Experimental results

Mn3O(SeO3)3 (powder, 298 K) by measurement -> monoclinic angle β 119 °
Ca4MnFe4(PO4)6(OH)4(H2O)12 (zodacite) by measurement -> monoclinic angle β 91 °
Na3BiO4 (α, monoclinic) by measurement -> monoclinic angle β 110 °
Li2FeSiO4 (monoclinic P21/n) by measurement -> monoclinic angle β 99 °